{"formula": "Si ((100) face, n-type)", "source": "measured", "work function [eV]": 4.3}
{"formula": "VC0.87 (approximate)", "source": "measured", "work function [eV]": 4.08}
{"formula": "Ir (Fm-3m, (100) face, fcc)", "source": "measured", "work function [eV]": 5.37}
{"formula": "Os ((0001) face, clean surface)", "source": "measured", "work function [eV]": 5.6}
{"formula": "Zn (hcp)", "source": "measured", "work function [eV]": 4.3}
{"formula": "ZrO2 (effective work function at T, 2000 K)", "source": "measured", "work function [eV]": 3.9}
{"formula": "Fe ((110) face)", "source": "measured", "work function [eV]": 5.05}
{"formula": "La (dhcp)", "source": "measured", "work function [eV]": 3.3}
{"formula": "Pd (polycrystal, preferred literature value)", "source": "measured", "work function [eV]": 5}
{"formula": "YSi2", "source": "measured", "work function [eV]": 3.48}
{"formula": "SiC (hexagonal, thermionic emission measured at 1700-1800 K)", "source": "measured", "work function [eV]": 4.02}
{"formula": "ZrO2 (effective thermionic work function at T, 2000 K)", "source": "measured", "work function [eV]": 4.2}
{"formula": "Cu ((111) face, fcc)", "source": "measured", "work function [eV]": 4.88}
{"formula": "Sn", "source": "measured", "work function [eV]": 4.21}
{"formula": "Sn (mean of literature values)", "source": "measured", "work function [eV]": 4.39}
{"formula": "Ti", "source": "measured", "work function [eV]": 4.35}
{"formula": "HoB6 (Richardson work function)", "source": "measured", "work function [eV]": 3.42}
{"formula": "Mo (polycrystal)", "source": "measured", "work function [eV]": 4.5}